Values from experiment

| compound | Curie-Weiss temperature [K], measured |
|---|---|
| TbCo1.92B2 | 65 |
| ZnCr2Se4 (Fd-3m, spinel) | 115 |
| BaFe4As12 (Im-3, filled skutterudite) | -57 |
| PbLaTiMnO6 (ceramic, perovskite, extrapolated from paramagnetic range) | 105 |
| Dy0.2Er0.8Al2 | 24 |
| Cr(NH3)4(H2O)SO4 | -8 |
| ErS | -12 |
| Ce (Fm-3m, γ, fcc, Curie-Weiss fit above 0 °C) | -50 |
| DyAuGa (Pnma, TiNiSi type) | -4.5 |
| Dy3Al5O12 (garnet) | -1.1 |
| PuBe13 (Fm-3c, NaZn13 type) | 11 |
| Fe0.03Cr0.97 (modified Curie-Weiss fit above Neel temperature) | -16.9 |
| FeNbO4 (monoclinic, fit above 60 K, minor α-Fe2O3 impurity) | -122 |
| Pd2(SO3F)6 (Curie-Weiss fit 107 to 334 K) | 10 |
| Pr2O2Bi (I4/mmm, ThCr2Si2 type) | -25.1 |
| YbPtSb (F-43m, half-Heusler MgAgAs type, Curie-Weiss fit between 5 and 300 K) | -5.3 |